Reported measurements

## Re
Measured results
heat of fusion: 33.47 kJ/mol